Reported measurements

[measured] Hg0.5Pb0.5Ba2Ca2Cu3O8 (tetragonal): unit cell = a = 3.84 Å, c = 15.822 Å
[measured] Sb2Te3 (R-3m, Bi2Te3 type): unit cell = a = 4.26 Å, c = 30.5 Å
[measured] ErFe4Ge2 (P42/mnm, ZrFe4Si2 type): unit cell = a = 7.229 Å, c = 3.842 Å
[measured] HgBa2CaCu2O6 (Hg-1212, tetragonal, oxygen excess not determined): unit cell = c = 12.7 Å
[measured] LiMgAs (antifluorite type): unit cell = a = 6.222 Å
[measured] UCu2Ge2 (I4/mmm, ThCr2Si2 type): unit cell = a = 4.058 Å, c = 10.207 Å
[measured] Ag (fcc, 298 K): unit cell = a = 4.086 Å
[measured] Cu9S5 (roxbyite): unit cell = a = 53.79 Å, b = 30.9 Å, c = 13.36 Å
[measured] RhF6 (cubic high-temperature): unit cell = a = 6.13 Å
[measured] GaSe (P63/mmc): unit cell = a = 3.749 Å, c = 15.907 Å
[measured] Cu5AgPbS4 (furutobeite): unit cell = a = 20.025 Å, b = 3.963 Å, c = 9.705 Å
[measured] BN (P63/mmc, hexagonal (h-BN)): unit cell = a = 2.504 Å, c = 6.666 Å
[measured] Na2Mg3Fe2Si8O22(OH)2 (magnesio-riebeckite): unit cell = a = 9.703 Å
[measured] Ba8.00Ga15.89Cu0.003Sn30.11 (I-43m, 1.8e+20 carriers per cm³, type-VIII clathrate, p-type, 300 K): unit cell = a = 11.589 Å
[measured] Ba0.995Ce0.005Ti0.99875O3 (P4mm, ceramic, tetragonal perovskite, spark plasma sintered 1050 °C, re-oxidised, 298 K): unit cell = a = 4 Å, c = 4.022 Å
[measured] RbTiOPO4 (298 K): unit cell = a = 12.952 Å, b = 6.492 Å, c = 10.555 Å